Measured properties

composition	hole mobility (lab-measured) [cm²/(V s)]
HgTe (F-43m, zincblende, 90 to 120 K)	700
CrSi2 (P6222, C40, 298 K)	8
GaSb (300 K)	1420
GaAs (F-43m, zincblende, 77 K)	7000
ZnO (film, 3.8e+16 carriers per cm³, p-type, Sb-doped, PLD on n-Si (001))	3.74
PbSe (maximum value, Hall, 77 K)	13700
Ge0.956Si0.044 (5.5e+15 carriers per cm³, p-type, Hall, 300 K)	1460
CdTe (film, epitaxial film, maximum reported)	50
ZnS (F-43m, sphalerite, Cu-doped, Hall, 700 K)	5
MgO (1700 K)	8
InAs (intrinsic, 298 K)	500
Cd0.8Zn0.2Te (298 K)	100
Te	1250
SiC (F-43m, 1e+16 carriers per cm³, 3C, p-type, acceptor doping 1e16 cm-3, 300 K)	40
C (Fd-3m, diamond, natural type IIb, boron-doped p-type, highest value)	2010
TlInTe2	600